Reported measurements

In the laboratory, SnSe (orthorhombic distorted rock-salt, 300 K) shows a static permittivity of 48. In the laboratory, KBr shows a static permittivity of 4.51. In the laboratory, LaSrAlO4 (ceramic, at microwave frequency, sintered at 1375 C) shows a static permittivity of 15.3. According to lab measurements, KH2PO4 (small alternating voltage, along c, 298 K) has a static permittivity of 21. In the laboratory, CdS (unclamped, along a) shows a static permittivity of 9.35. According to lab measurements, ZnGeP2 (in the basal plane, 300 K) has a static permittivity of 12. In the laboratory, MgTiO3 (ceramic, microwave frequency) shows a static permittivity of 17. According to lab measurements, LiNbO3 (in the basal plane) has a static permittivity of 80. According to lab measurements, Ca4.85Zn0.15Ta2TiO12 (ceramic, at microwave frequency (about 4 GHz)) has a static permittivity of 37. In the laboratory, BeO (ceramic, at 10 GHz, 99.5% purity, 573 K) shows a static permittivity of 6.7. According to lab measurements, Al2O3 (ceramic, 99.5% purity) has a static permittivity of 9.9. In the laboratory, Bi4Ti2.965(Cu0.3333Sb0.6667)0.035O12 (ceramic, at 100 kHz, 298 K) shows a static permittivity of 120.